Laboratory data

Nd1.1FeCo3B4 (298 K) by measurement -> unit cell a = 7.072 Å
Li0.65Zn0.2Ti0.2V0.15Fe1.8O4 (Fd-3m, ceramic, spinel) by measurement -> unit cell a = 8.353 Å
FeBr3 (α-TiCl3 type) by measurement -> unit cell a = 6.42 Å, c = 18.4 Å
KH2PO4 by measurement -> unit cell c = 6.965 Å
AgCuSe (orthorhombic, phase coexisting with Cu2Se in Ag0.4Cu1.6Se crystal, 473 K) by measurement -> unit cell a = 4.114 Å, b = 20.421 Å, c = 6.3 Å
Zr(Al0.5V0.5)2 (P63/mmc, C14) by measurement -> unit cell a = 5.311 Å, c = 8.674 Å
Mg (P63/mmc, hcp, along c) by measurement -> unit cell c = 5.21 Å
VC0.81 (fcc) by measurement -> unit cell a = 4.159 Å